Reported measurements

Task: give the experimental result for Fe (annealed iron, above about 200 C, for H).
Answer: diffusion prefactor D0 0.0014 cm²/s

Q: What diffusion prefactor D0 has been measured for InSb (for Sn, 658 to 785 K)?
A: 5.5e-08 cm²/s.

Q: What diffusion prefactor D0 has been measured for U (γ, for La, 1123 to 1363 K)?
A: 117 cm²/s.

Task: give the experimental result for PbTe (for Sb, 773 to 1073 K).
Answer: diffusion prefactor D0 0.049 cm²/s

Q: What diffusion prefactor D0 has been measured for Sn (tetragonal, for Sn, in the basal plane, 455 to 500 K)?
A: 21 cm²/s.

Task: give the experimental result for Al (for Cu, 594 to 928 K).
Answer: diffusion prefactor D0 0.654 cm²/s

Q: What diffusion prefactor D0 has been measured for Zr (α, for H, 573 to 873 K)?
A: 0.0007 cm²/s.

Q: What diffusion prefactor D0 has been measured for Ni (polycrystal, for Co, 1123 to 1643 K)?
A: 0.59 cm²/s.

Task: give the experimental result for Ta (bcc, for H).
Answer: diffusion prefactor D0 0.00044 cm²/s

Q: What diffusion prefactor D0 has been measured for CdTe (saturated Cd pressure, for Te, 873 to 1173 K)?
A: 8.54e-07 cm²/s.

Q: What diffusion prefactor D0 has been measured for Sn (for Hg, along [110], 450 to 500 K)?
A: 30 cm²/s.

Task: give the experimental result for Al (for Al).
Answer: diffusion prefactor D0 0.17 cm²/s